As measured, SnSe (Pnma, hole-doped with Na, total, along b, 300 K) is found to have a thermal conductivity of 1.6 W/(m K).
Lu (along c, 77 K) was studied experimentally, and its thermal conductivity equals 28 W/(m K).
As measured, ZrB2 (ceramic, hot-pressed commercial product, ZrB2 main component, density 5.80 g/cm3) is found to have a thermal conductivity of 64 W/(m K).
Ti3AlC2 (ceramic, hexagonal MAX phase, 298 K) was studied experimentally, and its thermal conductivity equals 40 W/(m K).
As measured, Au (273 K) is found to have a thermal conductivity of 318 W/(m K).
Lu (hcp, 298 K) was studied experimentally, and its thermal conductivity equals 16 W/(m K).
As measured, B (polycrystal, 400 K) is found to have a thermal conductivity of 19 W/(m K).
CaMgSi2O6 (polycrystal, diopside, 298 K) was studied experimentally, and its thermal conductivity equals 5 W/(m K).
As measured, Al2O3 (sapphire, 1000 K) is found to have a thermal conductivity of 10 W/(m K).
Y3Al5O12 (Ia-3d, doped with 2% Yb, 300 K) was studied experimentally, and its thermal conductivity equals 8.6 W/(m K).
As measured, Al6Si2O13 (ceramic, mullite, corrected to zero porosity, 473 K) is found to have a thermal conductivity of 5.2 W/(m K).
Na3KAl4Si4O16 (polycrystal, nepheline, 298 K) was studied experimentally, and its thermal conductivity equals 1.7 W/(m K).
As measured, Al2O3 (1473 K) is found to have a thermal conductivity of 5.3 W/(m K).
UO2 (at theoretical density, 1523 K) was studied experimentally, and its thermal conductivity equals 2.6 W/(m K).
BeO (100 K) was studied experimentally, and its thermal conductivity equals 4000 W/(m K).
CuInTe2 (I-42d, polycrystal, chalcopyrite, total thermal conductivity) was studied experimentally, and its thermal conductivity equals 4 W/(m K).
BN (ceramic, hexagonal, hot-pressed, parallel to pressing direction, 973 K) was studied experimentally, and its thermal conductivity equals 13 W/(m K).
W (Im-3m, bcc) was studied experimentally, and its thermal conductivity equals 168 W/(m K).
As measured, S (Fddd, α (orthorhombic S8), 300 K) is found to have a thermal conductivity of 0.27 W/(m K).
As measured, TaC (ceramic, pressed and sintered, 1673 K) is found to have a thermal conductivity of 40 W/(m K).
As measured, Yb0.45Y2.55Al5O12 (298 K) is found to have a thermal conductivity of 6.7 W/(m K).
As measured, Sn (173 K) is found to have a thermal conductivity of 74 W/(m K).
Ni (800 K) was studied experimentally, and its thermal conductivity equals 62 W/(m K).
Au (100 K) was studied experimentally, and its thermal conductivity equals 360 W/(m K).
K (273 K) was studied experimentally, and its thermal conductivity equals 99 W/(m K).
As measured, Cu1.6Bi4.8S8 (lattice part, n-type, 736 K) is found to have a thermal conductivity of 0.44 W/(m K).
As measured, SiO2 (amorphous, fused silica, 300 K) is found to have a thermal conductivity of 1.4 W/(m K).
TiO2 (ceramic, approximate, 373 K) was studied experimentally, and its thermal conductivity equals 6.5 W/(m K).
As measured, NiO (ceramic, 0% porosity, 1273 K) is found to have a thermal conductivity of 4.6 W/(m K).
As measured, HgTe0.8Se0.2 (F-43m, polycrystal, zincblende, lattice part, 293 K) is found to have a thermal conductivity of 0.66 W/(m K).
Al2O3 (ruby, ruby, 0.05 wt% Cr, 273 K) was studied experimentally, and its thermal conductivity equals 46 W/(m K).
As measured, ZrO2 (ceramic, TZP ceramic) is found to have a thermal conductivity of 2.3 W/(m K).